Values from experiment

| composition | unit cell, experimental |
|---|---|
| CaZrO3 (ceramic, orthorhombic, 0.75 mol% SiO2 added) | a = 5.59 Å, b = 5.76 Å, c = 8.02 Å |
| Cu (Fm-3m, fcc, printed as angstrom, probably old kX scale, 293 K) | a = 3.61 Å |
| Si (face-centred cubic) | a = 5.43 Å |
| Cu2FeGeS4 (I-42m, briartite) | a = 5.33 Å, c = 10.51 Å |